composition	unit cell (experimental)
Fe3NiN (perovskite type)	a = 3.79 Å
NiAs2 (marcasite, 298 K)	b = 5.8 Å
H4V2O6 (duttonite)	a = 8.8 Å, b = 3.95 Å, c = 5.96 Å
Mn3O4 (body-centred tetragonal)	a = 5.75 Å, c = 9.42 Å
CsMnCl3 (R3m, CsMnCl3-I, rhombohedral)	a = 7.29 Å, c = 27.48 Å
Sb2Te3 (R-3m, powder)	a = 4.27 Å, c = 30.46 Å
Cs3CeF7 (cubic)	a = 9.93 Å
NaMnFe2(PO4)3 (alluaudite)	a = 12 Å, b = 12.53 Å, c = 6.4 Å
In(OH)3 (ReO3 type)	a = 7.92 Å
Sm1.9Ce0.1CuO4 (I4/mmm, T')	a = 3.91 Å
Kr (Fm-3m, fcc, solid, below -157.39 C)	a = 5.81 Å
NpBe13 (cubic)	a = 10.27 Å
BaSnO3 (Pm-3m, cubic perovskite)	a = 4.11 Å
ThGe (cubic)	a = 6.03 Å
AlZr3N (filled Re3B type)	a = 3.37 Å, b = 11.5 Å, c = 8.98 Å
TaAs2 (NbAs2 type)	a = 9.35 Å, b = 3.39 Å, c = 7.76 Å
ZnTe(N2H4)2 (β)	a = 8.13 Å, b = 6.96 Å, c = 10.74 Å
Pd3In4Sb2 (τ1, tetragonal)	a = 6.44 Å, c = 24.39 Å
CeO1.775 (rhombohedral, hexagonal axes)	a = 3.91 Å, c = 9.5 Å
Cd4As2I3 (Pa-3)	a = 12.99 Å
AuAl2 (fcc)	a = 6 Å
BaSe (Fm-3m, rocksalt)	a = 6.62 Å
Na6Ti5(Si6O17)2O(OH)4(H2O)11 (zorite)	a = 23.24 Å, b = 7.24 Å, c = 6.95 Å
CrB41 (R-3m, β-rhombohedral boron type, hexagonal axes, approximate composition)	a = 10.96 Å, c = 23.85 Å
NH4MgPO4(H2O) (orthorhombic)	a = 5.62 Å, b = 4.81 Å, c = 8.77 Å
Ti7S12 (R-3m, 12R)	a = 3.42 Å
La0.29Sr0.71Al0.645Ta0.355O3 (cubic)	a = 3.87 Å
Cs2ZrF6 (K2GeF6 type)	a = 6.41 Å, c = 5.01 Å
Sr0.8Pb0.2RuO3 (orthorhombic perovskite, quenched from high pressure)	a = 5.54 Å, b = 5.58 Å, c = 7.85 Å
Ga2Te3 (F-43m, zincblende, defect structure)	a = 5.9 Å
Mg2TiO4 (P4122, tetragonal qandilite, low-temperature form synthesized at 773 K)	a = 5.97 Å, c = 8.41 Å
Sr5Ga3F19	a = 14.22 Å, c = 7.27 Å